Experimental results

When Sb (rhombohedral) is measured, the melting point is 904 K.
When NH4Cl (solid, above 612 K, where dissociation pressure reaches 1 atm) is measured, the melting point is 793.2 K.
When Kr (solid) is measured, the melting point is 116.6 K.
Researchers measured ZnTe (F-43m, sphalerite) and found that its melting point is 1568 K.
Researchers measured Tl and found that its melting point is 577.2 K.
Researchers measured Tl2S and found that its melting point is 721.15 K.
When MgBr2 is measured, the melting point is 984 K.
Researchers measured KBF4 (cubic) and found that its melting point is 843 K.
When TaN is measured, the melting point is 3255 K.
When NaNO3 is measured, the melting point is 581.2 K.
When Mg2SiO4 (orthorhombic) is measured, the melting point is 2185 K.
When Ba3(PO4)2 is measured, the melting point is 1878 K.
Researchers measured Si (approximate value) and found that its melting point is 1693 K.
When MnSi1.7 is measured, the melting point is 1430 K.
When Zr (approximate value) is measured, the melting point is 2100 K.
When F2 (solid) is measured, the melting point is 53.54 K.